Experimental results

Task: give the experimental result for LaRhSn (P-62m, ZrNiAl type, zero resistance, zero field, along c).
Answer: superconducting temperature 1.83 K

Task: give the experimental result for K3C60 (fcc).
Answer: superconducting temperature 18 K